Measurements on Si (heat capacity taken from Debye model, 298 K) yield a Grüneisen parameter of 0.44.
By experiment, one obtains for Ni (close-packed) a Grüneisen parameter of 1.8.
By experiment, one obtains for Na a Grüneisen parameter of 1.31.
Measurements on TiO2 yield a Grüneisen parameter of 1.28.
Measurements on CsBr yield a Grüneisen parameter of 1.93.
Measurements on RbCl (Fm-3m, NaCl structure, thermodynamic, low temperature) yield a Grüneisen parameter of 0.
By experiment, one obtains for La a Grüneisen parameter of 0.7.
Measurements on MnF2 (P42/mnm, rutile, thermodynamic, from Hill average bulk modulus, 298 K) yield a Grüneisen parameter of 0.617.
By experiment, one obtains for CaCO3 a Grüneisen parameter of 0.56.
Measurements on MgCO3 (thermodynamic, with Hill average bulk modulus, 298 K) yield a Grüneisen parameter of 1.35.
Measurements on Zn (derived from tabulated expansion, bulk modulus, density and specific heat) yield a Grüneisen parameter of 1.873.
By experiment, one obtains for KCl (500 K) a Grüneisen parameter of 1.43.
Measurements on Zn (hexagonal, anisotropic component, strain perpendicular to c, in the basal plane, 600 K) yield a Grüneisen parameter of 2.18.
Measurements on BaF2 (from thermal expansion, thermal and elastic data, 298 K) yield a Grüneisen parameter of 1.57.
By experiment, one obtains for BaF2 (Fm-3m, fluorite) a Grüneisen parameter of 1.57.
Measurements on Mg2SiO4 (forsterite, principal value, approximate, along b, 300 K) yield a Grüneisen parameter of 1.2.